Experimental results

[lab-measured] Co (spin-down (minority) electrons): electron mean free path = 0.6 nm
[lab-measured] Co (373 K): electron mean free path = 17 nm